Experimental results

According to lab measurements, CrCl3(H2O)6 (C2/c, [Cr(H2O)4Cl2]Cl·2H2O isomer) has a density of 1.836 g/cm³.
According to lab measurements, Ba3(BO3)(PO4) (hexagonal, calculated from X-ray cell) has a density of 4.883 g/cm³.
In the laboratory, V (cubic) shows a density of 6.097 g/cm³.
According to lab measurements, Na2Ca(CO3)2 (nyerereite) has a density of 2.417 g/cm³.
In the laboratory, U (Cmcm, α, theoretical density from lattice constants, 298 K) shows a density of 19.04 g/cm³.
In the laboratory, BeCl2 (α' (metastable, orthorhombic body-centred, SiS2 type)) shows a density of 1.89 g/cm³.
In the laboratory, NH4Cr(SO4)2(H2O)12 (alum, 298 K) shows a density of 1.72 g/cm³.
In the laboratory, Ca2NaMg5(AlSi7O22)(OH)2 (edenite) shows a density of 3.02 g/cm³.
According to lab measurements, Mn5(AsO3OH)2(AsO4)2(H2O)4 (C2/c, villyaellenite, calculated from X-ray cell) has a density of 3.72 g/cm³.
According to lab measurements, Be3Al2Si6O18 (beryl, from specific gravity) has a density of 2.6 g/cm³.
In the laboratory, CaF2 (computed X-ray density) shows a density of 3.1793 g/cm³.
According to lab measurements, Na3AsO4(H2O)12 (293 K) has a density of 1.76 g/cm³.
In the laboratory, Fe1.2In1.87Se4 (R-3m, ZnIn2S4 type, three-packet rhombohedral, 298 K) shows a density of 5.48 g/cm³.
In the laboratory, Li4SiO4 (ceramic, biphasic sample with nominal 50 mol% Li2TiO3) shows a density of 2.388 g/cm³.
In the laboratory, LaMnO3 (distorted perovskite, pseudocubic, calculated from crystal structure) shows a density of 6.89 g/cm³.
According to lab measurements, ZrC has a density of 6.675 g/cm³.
According to lab measurements, CrBr3 has a density of 4.63 g/cm³.
According to lab measurements, NiAs (P63/mmc, niccolite, natural mineral, nearly pure) has a density of 7.784 g/cm³.
According to lab measurements, K2Ca2Mg(SO4)4(H2O)2 (P-1, polyhalite) has a density of 2.78 g/cm³.
According to lab measurements, KAl3Si3O10(OH)2 (muscovite, 300 K) has a density of 2.834 g/cm³.
In the laboratory, Mg0.88Fe0.12Al2(PO4)2(OH)2 (lazulite, natural mineral, Mg:Fe from its analysis) shows a density of 3.118 g/cm³.
According to lab measurements, Si2S2Cl4 (monoclinic, 138 K) has a density of 2.04 g/cm³.
In the laboratory, Cs2LiLaBr6 (elpasolite, Ce-doped) shows a density of 4.2 g/cm³.
In the laboratory, Ru2Be17 shows a density of 3.54 g/cm³.